Values from experiment

CoCl2(H2O)6 (298.15 K) by measurement -> density 1.9101 g/cm³
CsSmGeSe4 (orthorhombic, calculated from X-ray cell) by measurement -> density 5.134 g/cm³
Cu5.796Pd74.704Si19.5 (amorphous) by measurement -> density 10.26 g/cm³
SrC2 (cubic) by measurement -> density 3.04 g/cm³
AlO(OH) (orthorhombic) by measurement -> density 3.014 g/cm³
Cu2S (Aem2, chalcocite, specific gravity of mineral) by measurement -> density 5.78 g/cm³
Pb4FeSn4Sb2S16 (cylindrite) by measurement -> density 5.41 g/cm³
B (β-rhombohedral) by measurement -> density 2.35 g/cm³
ZrO2 (P42/nmc, powder, tetragonal, X-ray density) by measurement -> density 6.078 g/cm³
NaAlSiO4 (nepheline) by measurement -> density 2.63 g/cm³
K10Zn4Ge4S17 (from X-ray cell, 153 K) by measurement -> density 2.612 g/cm³
NiAs3 (Im-3, 300 K) by measurement -> density 6.4286 g/cm³
Al2SiO5 (Pnnm, andalusite, given as specific gravity) by measurement -> density 3.16 g/cm³
Mg (from specific gravity) by measurement -> density 1.74 g/cm³
Sr3GeSb2Se8 (orthorhombic, from X-ray cell) by measurement -> density 5.158 g/cm³
Na2O (298 K) by measurement -> density 2.39 g/cm³